Experimental results

## VCl2 (P-3m1, CdI2 type, for V-Cl)
Experimental results
bond length: 2.54 Å

## NaBO2 (trigonal boron, shorter of two distances, for B-O)
Experimental results
bond length: 1.28 Å

## Zn0.836Mg0.164Fe(SO4)2(OH)(H2O)7 (zincobotryogen, mean over S(2)O4 tetrahedron, for S-O)
Experimental results
bond length: 1.473 Å

## S5N5AuCl4 (P21/m, Au-Cl(2), for Au-Cl)
Experimental results
bond length: 2.281 Å

## Cs2NaVO4 (P21/m, VO4 tetrahedron, for V-O)
Experimental results
bond length: 1.72 Å

## InOOH (Pmn21, for O-H)
Experimental results
bond length: 1.079 Å

## Mn (I4/mmm, γ (A6 tetragonal), for Mn-Mn, 298 K)
Experimental results
bond length: 2.587 Å

## CaCO3 (P63/mmc, vaterite, mean of 8 neighbours, for Ca-O)
Experimental results
bond length: 2.5 Å

## Mn (Fm-3m, γ (fcc), for Mn-Mn, 1373 K)
Experimental results
bond length: 2.73 Å

## Nb3I8 (R-3m, β, for Nb-Nb)
Experimental results
bond length: 3 Å

## Pr2Zr3(MoO4)9 (R-3c, average over PrO9 polyhedron, for Pr-O)
Experimental results
bond length: 2.497 Å

## Ag2Te (monoclinic Ag2Te-III, Ag(I) site, shortest distance, for Ag-Te)
Experimental results
bond length: 2.86 Å

## Na2S2 (P-62m, α, Na2O2 type, for S-S)
Experimental results
bond length: 2.13 Å

## FeS (P63/mmc, NiAs type, for Fe-S)
Experimental results
bond length: 2.45 Å

## AgCuSe (orthorhombic, for Cu-Ag)
Experimental results
bond length: 2.98 Å

## Si3N4 (amorphous, film, deposited at 700 C, for Si-N)
Experimental results
bond length: 1.74 Å

## CrUC2 (CrUC2 type (oP16), for U-C)
Experimental results
bond length: 2.46 Å

## GaP (zincblende, for Ga-P, 298 K)
Experimental results
bond length: 2.36 Å

## CuIO3(OH) (equatorial Cu-O in elongated CuO6 octahedron, for Cu-O)
Experimental results
bond length: 1.98 Å

## YCrO4 (I41/amd, zircon, shortest Cr-O distance, for Cr-O)
Experimental results
bond length: 1.66 Å

## AuCd3 (P63cm, Cu3P type, for Au-Cd)
Experimental results
bond length: 2.75 Å

## H2O (ice, hydrogen bond length O-H...O, for O-O, 273.15 K)
Experimental results
bond length: 2.765 Å

## Na8Si7O18 (mean over octahedral Si site, for Si-O, 298 K)
Experimental results
bond length: 1.816 Å

## GeSe2 (amorphous, mean distance in glass, for Ge-Se)
Experimental results
bond length: 2.365 Å

## Tb (P63/mmc, hcp, for Tb-Tb)
Experimental results
bond length: 3.53 Å

## Mg2Pb (Fm-3m, fluorite type, for Mg-Pb)
Experimental results
bond length: 2.96 Å

## Tb (P63/mmc, hcp, for Tb-Tb, 293 K)
Experimental results
bond length: 3.515 Å

## ZrSiO4 (I41/amd, zircon, for Si-O)
Experimental results
bond length: 1.61 Å

## InN (P63mc, wurtzite, average over the four bonds, for In-N)
Experimental results
bond length: 2.154 Å

## Ni3S2 (α (low temperature, hR5), for Ni-Ni)
Experimental results
bond length: 2.48 Å

## MoOCl3 (P21/c, monoclinic, shortest Mo-O, for Mo-O)
Experimental results
bond length: 1.63 Å

## InVO4 (Cmcm, orthorhombic, approximate, InO6 octahedron, for In-O)
Experimental results
bond length: 2.16 Å